Measured properties

Fe(H2AsO4)3(H2O)5 (kaatialaite) was studied experimentally, and its unit cell equals a = 15.363 Å, b = 19.844 Å, c = 4.736 Å.
As measured, Cu2ZnSn3S8 (tetragonal) is found to have a unit cell of a = 5.435 Å, c = 10.825 Å.
As measured, PbMn0.5Nb0.5O3 (perovskite, monoclinic, nearly cubic, a≈b≈c, 298 K) is found to have a unit cell of a = 4.006 Å, b = 4.006 Å, c = 4.006 Å.
As measured, KSb3O5 is found to have a unit cell of a = 7.505 Å, b = 13.946 Å, c = 7.86 Å.
As measured, TmH0.08 (300 K) is found to have a unit cell of a = 3.546 Å, c = 5.58 Å.
Sm4Al2O9 was studied experimentally, and its unit cell equals a = 7.62 Å, b = 10.68 Å, c = 11.15 Å.
As measured, Co3S4 (Fd-3m, H1_1 (spinel type)) is found to have a unit cell of a = 9.42 Å.
As measured, Nb3Sn (tetragonal, 5 K) is found to have a unit cell of c = 5.26 Å.
LiFe(SO4)F (powder, tavorite-type, triclinic) was studied experimentally, and its unit cell equals a = 5.176 Å, b = 5.491 Å, c = 7.221 Å.
As measured, ZnCr2S4 (Fd-3m, spinel) is found to have a unit cell of a = 9.988 Å.
ZrOs2 (hexagonal) was studied experimentally, and its unit cell equals a = 5.189 Å, c = 8.526 Å.
As measured, Ca(H2O)2Al2Si4O12 (I41/acd, wairakite) is found to have a unit cell of a = 13.72 Å, c = 13.66 Å.
As measured, Cu(NH3)6Cl2 (P4/mmm) is found to have a unit cell of a = 10.38 Å, c = 9.48 Å.
As measured, CdGa2Se4 (I-4, thiogallate type (defect chalcopyrite)) is found to have a unit cell of a = 5.7 Å.
KEuS2 (R-3m, NaFeO2 type) was studied experimentally, and its unit cell equals a = 4.093 Å, c = 21.85 Å.
AlN (hexagonal) was studied experimentally, and its unit cell equals a = 3.112 Å, c = 4.982 Å.
HoIr1.1Sn3.6 (cubic, approximate composition) was studied experimentally, and its unit cell equals a = 13.75 Å.
SrSn0.6Fe0.4O3 (Pm-3m, powder, cubic perovskite, oxygen-deficient) was studied experimentally, and its unit cell equals a = 3.993 Å.
Yb2Ru2O7 (Fd-3m, pyrochlore) was studied experimentally, and its unit cell equals a = 10.087 Å.
As measured, Li2Cr2O7(H2O)2 is found to have a unit cell of a = 13.3 Å, b = 7.51 Å, c = 7.67 Å.
As measured, Pt (Fm-3m, fcc, 300 K) is found to have a unit cell of a = 3.93 Å.
Al (Fm-3m, fcc, 293 K) was studied experimentally, and its unit cell equals a = 4.048 Å.
Sr3Al2O6 (Pa-3, powder) was studied experimentally, and its unit cell equals a = 15.842 Å.
As measured, Ta0.90Mn0.10N0.84 (hexagonal) is found to have a unit cell of a = 3.057 Å, c = 2.819 Å.